compound, source, Néel temperature [K]
Ho, measured, 133
"Eu2Ir2O7 (Fd-3m, pyrochlore, onset of long-range all-in/all-out Ir order)", measured, 120
"Fe0.35NbS2 (P6322, zigzag phase)", measured, 39
"NdBi (Fm-3m, NaCl type)", measured, 25
NiCl2(H2O)6, measured, 5.3
"ErNiAl (P-62m, polycrystal, ZrNiAl type, zero dc field)", measured, 6
"TbB4 (P4/mbm, UB4 type, grown from Al flux)", measured, 45
KCuF3 (first of two KCuF3 forms listed), measured, 39
"FeS (NiAs-related, beta transition, given for Fe1-xS phases generally)", measured, 598
NaFeO2 (β), measured, 723
Mn (α), measured, 100
"Fe3BO6 (canted antiferromagnet, weak ferromagnetism; printed as Curie temperature)", measured, 508
Ca(Fe0.968Co0.032)2As2 (combined spin-density-wave and structural transition), measured, 148
Gd(OH)3, measured, 0.94
Co0.9Ni0.1O, measured, 311
CeScGe, measured, 47